GaN (E1, ordinary ray, in the basal plane) was studied experimentally, and its zone-centre LO phonon equals 746 cm⁻¹.

As measured, Ga0.47In0.53As is found to have a zone-centre LO phonon of 270 cm⁻¹.

Al0.18Ga0.82As (GaAs-like mode) was studied experimentally, and its zone-centre LO phonon equals 283 cm⁻¹.

As measured, CdS (P63mc, wurtzite, A1) is found to have a zone-centre LO phonon of 300 cm⁻¹.

As measured, Al0.48In0.52As (InAs-like mode) is found to have a zone-centre LO phonon of 236 cm⁻¹.

As measured, AgBr is found to have a zone-centre LO phonon of 135 cm⁻¹.

ZnS (ZnS structure) was studied experimentally, and its zone-centre LO phonon equals 350 cm⁻¹.

InP (300 K) was studied experimentally, and its zone-centre LO phonon equals 351 cm⁻¹.